Measured properties

- GdCa4O(BO3)3 (d33): second-harmonic coefficient (experimental) -1.87 pm/V
- AlPO4 (at 1058 nm, trigonal, class 32, d11): second-harmonic coefficient (experimental) 0.35 pm/V
- SbTaO4 (at 1058 nm, d32): second-harmonic coefficient (experimental) 4.1 pm/V
- KB5O8(H2O)4 (at 500 nm, orthorhombic, d33): second-harmonic coefficient (experimental) 0.05 pm/V
- LiB3O5 (at 1064 nm, d32): second-harmonic coefficient (experimental) 0.67 pm/V
- ZnS (at 1058 nm, α (hexagonal), d33): second-harmonic coefficient (experimental) 11.37 pm/V
- LiIO3 (at 1064 nm, d33): second-harmonic coefficient (experimental) -5.2 pm/V
- SiO2 (at 532 nm, α-quartz, d14): second-harmonic coefficient (experimental) 0.009 pm/V
- CdS (at 1064 nm, d31): second-harmonic coefficient (experimental) 10.1 pm/V
- SiC (at 1064 nm, hexagonal, d31): second-harmonic coefficient (experimental) 9.83 pm/V
- KNbO3 (orthorhombic (mm2), d31, fundamental 1064 nm where available): second-harmonic coefficient (experimental) -11.8 pm/V
- AgGaS2 (at 10600 nm, tetragonal, d36, 298 K): second-harmonic coefficient (experimental) 11.2 pm/V